Experimental results

## KH2PO4 (at 690.7 nm, tetragonal, in the basal plane, 298 K)
Experimental results
refractive index: 1.5052

## ZnTe (F-43m, zincblende)
Experimental results
refractive index: 2.68